According to lab measurements, CsBr (Pm-3m, CsCl type, adiabatic, 286 K) has an elastic constant C12 of 8.27 GPa.

According to lab measurements, NH4Cl (cubic) has an elastic constant C12 of 9.7 GPa.

According to lab measurements, Nd3Ga5O12 (Ia-3d, garnet) has an elastic constant C12 of 111.5 GPa.

According to lab measurements, ZrC (Fm-3m, rock salt (B1)) has an elastic constant C12 of 100 GPa.

According to lab measurements, Pb5(GeO4)(VO4)2 (hexagonal, 293 K) has an elastic constant C12 of 21 GPa.

According to lab measurements, Li (195 K) has an elastic constant C12 of 11.27 GPa.

In the laboratory, GaN (wurtzite) shows an elastic constant C12 of 145 GPa.

According to lab measurements, GaSb (F-43m, 3e+18 carriers per cm³, zincblende, n-type, Te-doped, 300 K) has an elastic constant C12 of 40.33 GPa.

In the laboratory, NaBrO3 shows an elastic constant C12 of 16.28 GPa.

In the laboratory, Th (300 K) shows an elastic constant C12 of 48.9 GPa.

According to lab measurements, Ba (Im-3m, W type (bcc)) has an elastic constant C12 of 8 GPa.

In the laboratory, CdSe shows an elastic constant C12 of 46.1 GPa.

According to lab measurements, Si (Fd-3m, diamond, 298 K) has an elastic constant C12 of 63.924 GPa.

In the laboratory, Si (598 K) shows an elastic constant C12 of 62.06 GPa.

In the laboratory, BaSO4 (barite, 298 K) shows an elastic constant C12 of 47.7 GPa.

In the laboratory, U (orthorhombic, 293 K) shows an elastic constant C12 of 46.22 GPa.

In the laboratory, GeO2 (P42/mnm, rutile structure, 298 K) shows an elastic constant C12 of 188.2 GPa.

According to lab measurements, K (Im-3m, bcc, 298 K) has an elastic constant C12 of 3.1 GPa.

In the laboratory, Cd (hexagonal, 298 K) shows an elastic constant C12 of 40 GPa.

In the laboratory, PbTe (altaite, 298 K) shows an elastic constant C12 of 7.64 GPa.

According to lab measurements, Ni3Ge (Pm-3m, L12) has an elastic constant C12 of 143 GPa.

In the laboratory, Fe0.943O (298 K) shows an elastic constant C12 of 123 GPa.

In the laboratory, Al2BeO4 (chrysoberyl, 298 K) shows an elastic constant C12 of 125 GPa.

In the laboratory, H2O (ice I, 270 K) shows an elastic constant C12 of 6.97 GPa.

In the laboratory, Ag (Fm-3m, fcc, 800 K) shows an elastic constant C12 of 84.5 GPa.

In the laboratory, CsI (293 K) shows an elastic constant C12 of 7.1 GPa.

In the laboratory, Cu0.9583Si0.0417 shows an elastic constant C12 of 124.2 GPa.

In the laboratory, Gd2(MoO4)3 (orthorhombic, point group mm2) shows an elastic constant C12 of 12.8 GPa.

According to lab measurements, NaBrO3 has an elastic constant C12 of 17.6 GPa.

In the laboratory, Cu (10 K) shows an elastic constant C12 of 124.9 GPa.

According to lab measurements, SrTiO3 has an elastic constant C12 of 102 GPa.

In the laboratory, RbCl (Fm-3m, NaCl structure, adiabatic, 4.2 K) shows an elastic constant C12 of 6.49 GPa.